## La (Im-3m, γ, bcc, high-temperature phase, stable above 868 C)
Experimental results
density: 5970 kg/m³

## Dy(OH)3 (P63/m, hexagonal)
Experimental results
density: 5780 kg/m³

## Zn (sheet)
Experimental results
density: 7140 kg/m³

## Pt (1800 K)
Experimental results
density: 20400 kg/m³

## Sm (α, rhombohedral, 297 K)
Experimental results
density: 7520 kg/m³

## Ne (solid, solid just below freezing point)
Experimental results
density: 1442 kg/m³

## Al63Cu25Fe12 (icosahedral quasicrystal)
Experimental results
density: 4363 kg/m³

## Pb (Fm-3m, fcc, 293 K)
Experimental results
density: 11350 kg/m³

## NiO
Experimental results
density: 6800 kg/m³

## Fe4N (Pm-3m, E2_1 cubic)
Experimental results
density: 7212 kg/m³

## ZnS (polycrystal, CVD, treated at high temperature and pressure)
Experimental results
density: 4090 kg/m³

## Y3Al5O12 (Nd-doped)
Experimental results
density: 4560 kg/m³